PbBi2S4 (galenobismutite) | experimental | unit cell a = 11.81 Å
SmF3 (orthorhombic YF3 type) | experimental | unit cell a = 6.67 Å, b = 7.06 Å, c = 4.41 Å